According to lab measurements, MnS2 (Pa-3, pyrite, C2) has a Curie-Weiss temperature of -598 K.
According to lab measurements, Gd3Rh2 (high-temperature phase, unannealed) has a Curie-Weiss temperature of 73 K.